Laboratory data

In the laboratory, GaAs shows a Pockels coefficient of 1.43 pm/V.

According to lab measurements, ZnS (at 633 nm, cubic (-43m), r41, clamped) has a Pockels coefficient of 1.6 pm/V.

According to lab measurements, CdTe (at 3390 nm, r41, unclamped) has a Pockels coefficient of 6.8 pm/V.

In the laboratory, LiNbO3 (at 633 nm, 3m, r33, unclamped (low frequency)) shows a Pockels coefficient of 32.2 pm/V.

According to lab measurements, ZnTe (at 633 nm, r41, clamped (high frequency)) has a Pockels coefficient of 4.3 pm/V.

According to lab measurements, ZnTe (at 633 nm, r41, low frequency, unclamped) has a Pockels coefficient of 4.04 pm/V.

According to lab measurements, Pb0.86La0.14(Zr0.3Ti0.7)0.965O3 (ceramic, effective transverse coefficient r_c, poled to saturation remanence) has a Pockels coefficient of 112 pm/V.

According to lab measurements, HIO3 (at 633 nm, α, r52, clamped) has a Pockels coefficient of 2.6 pm/V.